{"formula": "DyB5O9 (I41/acd, α)", "source": "measured", "unit cell": "a = 8.203 Å, c = 33.517 Å"}
{"formula": "CsGaHP3O10 (orthorhombic)", "source": "measured", "unit cell": "a = 11.763 Å, b = 4.965 Å, c = 15.722 Å"}
{"formula": "Y2Fe17 (P63/mmc, Th2Ni17 type)", "source": "measured", "unit cell": "a = 8.46 Å, c = 8.31 Å"}
{"formula": "CrSb (hexagonal)", "source": "measured", "unit cell": "a = 4.14 Å, c = 5.51 Å"}
{"formula": "Br2 (orthorhombic, 123 K)", "source": "measured", "unit cell": "a = 6.68 Å, b = 4.49 Å, c = 8.74 Å"}
{"formula": "RbTiOAsO4", "source": "measured", "unit cell": "a = 13.243 Å"}
{"formula": "CdP2 (β, tetragonal)", "source": "measured", "unit cell": "a = 5.29 Å, c = 19.74 Å"}
{"formula": "H2O (ice (hexagonal))", "source": "measured", "unit cell": "a = 4.48 Å, c = 7.31 Å"}
{"formula": "DySnSe2 (orthorhombic)", "source": "measured", "unit cell": "a = 5.74 Å, b = 10.49 Å, c = 11.66 Å"}
{"formula": "CoAs (modderite)", "source": "measured", "unit cell": "a = 3.458 Å, b = 5.869 Å, c = 5.292 Å"}
{"formula": "NpH2.50 (cubic, 300 K)", "source": "measured", "unit cell": "a = 5.352 Å"}
{"formula": "Ti0.337Fe0.663 (P63/mmc, C14 (MgZn2 type), 298 K)", "source": "measured", "unit cell": "a = 4.804 Å, c = 7.843 Å"}
{"formula": "ZnTe (cubic)", "source": "measured", "unit cell": "a = 6.103 Å"}
{"formula": "Ti0.975Zr0.025O2 (P42/mnm, ceramic, rutile, 298 K)", "source": "measured", "unit cell": "a = 4.592 Å, c = 2.963 Å"}
{"formula": "U3Si5 (P6/mmm, AlB2 type)", "source": "measured", "unit cell": "a = 3.83 Å, c = 4.07 Å"}
{"formula": "LiScSi2O6 (clinopyroxene)", "source": "measured", "unit cell": "a = 9.803 Å, b = 8.958 Å, c = 5.351 Å"}